AgAsS₂ exhibits a band gap of 2.08 eV. Ag₃Sb has no band gap: it is a metal. Ag₂CrO₄ is a semiconductor. Its band gap is around 1.8 eV. Ag₂O has a 1.2 eV band gap. AgTe₃ is a metal, with no band gap. AgAlTe₂ is a semiconductor whose band gap is around 2.27 eV. How wide is the band gap in Ag₂Te? It's 0.06 eV. AgLa₃GeS₇ and AgIO₃ have band gaps of 2.5 and 3.4 eV, respectively. The valence and conduction bands of Ag₃SI (β) are separated by 1.11 eV.